As measured, Li0.1Mn0.9Se is found to have a Curie-Weiss temperature of 55 K.
As measured, UCd11 (Curie-Weiss fit 5-300 K, only 5 data points) is found to have a Curie-Weiss temperature of -41.5 K.
YbInCu4 (above valence transition) was studied experimentally, and its Curie-Weiss temperature equals -7.2 K.
Dy4Sb3 (I-43d, anti-Th3P4 type) was studied experimentally, and its Curie-Weiss temperature equals 70 K.
Pr2Ir2O7 (Fd-3m, pyrochlore, approximate value, antiferromagnetic) was studied experimentally, and its Curie-Weiss temperature equals -20 K.
Er2Co3Si5 was studied experimentally, and its Curie-Weiss temperature equals 3.1 K.
Yb2Ni21B6 was studied experimentally, and its Curie-Weiss temperature equals -17 K.
BaVF5 was studied experimentally, and its Curie-Weiss temperature equals -45 K.
As measured, RbCuCl3 (γ, along c) is found to have a Curie-Weiss temperature of -11 K.
As measured, HoSb is found to have a Curie-Weiss temperature of -2.5 K.
CoSO4 was studied experimentally, and its Curie-Weiss temperature equals -47 K.
CuSiO3(H2O) (R-3, polycrystal, dioptase) was studied experimentally, and its Curie-Weiss temperature equals -70 K.
As measured, Gd (α, in the basal plane) is found to have a Curie-Weiss temperature of 317 K.
As measured, ErCu2In (Fm-3m, L2_1 (Heusler)) is found to have a Curie-Weiss temperature of -10 K.
Li0.27Ni0.73O (Curie-Weiss fit over 110-300 K) was studied experimentally, and its Curie-Weiss temperature equals 63.88 K.
CeB6 (from high-temperature susceptibility) was studied experimentally, and its Curie-Weiss temperature equals -60 K.
Fe2O3 was studied experimentally, and its Curie-Weiss temperature equals -2000 K.
Tb2O2Bi (I4/mmm, powder, ThCr2Si2 type) was studied experimentally, and its Curie-Weiss temperature equals -28.5 K.
As measured, EuSe is found to have a Curie-Weiss temperature of 8.5 K.
Mn5Ga6 (273 to 763 K) was studied experimentally, and its Curie-Weiss temperature equals -136 K.
HoCrO3 (Pnma, Cr sublattice) was studied experimentally, and its Curie-Weiss temperature equals -28 K.
Ru2MnSi was studied experimentally, and its Curie-Weiss temperature equals 21 K.
As measured, GdMn0.8Fe0.2O3 (Pnma, polycrystal, orthorhombic perovskite) is found to have a Curie-Weiss temperature of -27.4 K.
CsMn0.5Ni0.5F3 (6H) was studied experimentally, and its Curie-Weiss temperature equals -129 K.